Reported measurements

formula	formation enthalpy (lab-measured) [kJ/mol]
KBr (298 K)	-394
CaTiO3 (298 K)	-1660.6